Consider trihafnium tetranitride (Hf₃N₄), which has a band gap of 1.8 eV. V₃N is a metal, with no band gap.